Experiments find that RbCl (Fm-3m, rock salt, to CsCl structure, 298 K) has a transition pressure of 5.2 kbar.
Experiments find that TeO2 (tetragonal, to orthorhombic, continuous, approximate) has a transition pressure of 9 kbar.
Experiment gives CeAs (Fm-3m, B1, to B2) a transition pressure of 140 kbar.
Experiments find that Cs (II, to Cs III and IV) has a transition pressure of 42 kbar.